Experimental results

- As2S3 (amorphous): linear thermal expansion coefficient (measured) 21.6 10⁻⁶/K
- Al2O3 (R-3c, ceramic, α (corundum), 99.5% alumina, 3.87 g/cm3, 298 to 873 K): linear thermal expansion coefficient (measured) 7.6 10⁻⁶/K
- CuI (marshite, 298 K): linear thermal expansion coefficient (measured) 24.5 10⁻⁶/K
- LaF3 (hexagonal, along c): linear thermal expansion coefficient (measured) 11 10⁻⁶/K
- TiO2 (in the basal plane, 73 K): linear thermal expansion coefficient (measured) 2.9 10⁻⁶/K
- KH2PO4 (along c): linear thermal expansion coefficient (measured) 39.2 10⁻⁶/K
- CuCl (300 K): linear thermal expansion coefficient (measured) 12.1 10⁻⁶/K
- Al2O3 (ceramic, 99% alumina, 298 to 473 K): linear thermal expansion coefficient (measured) 6.7 10⁻⁶/K